Measured properties

compound & method & reflectance [%] \\
\hline
Cd (at 6750 nm, cast) & experiment & 97 \\
Cu12As4S13 (at 650 nm, tennantite) & experiment & 28.8 \\